Reported measurements

- Cd0.74Zn1.76Fe(P2O7)2 (C2221, mean of six, mixed Cd1/Zn1 site, for Cd/Zn-O): bond length (measured) 2.245 Å
- Ta (Im-3m, bcc, for Ta-Ta, 298 K): bond length (measured) 2.85 Å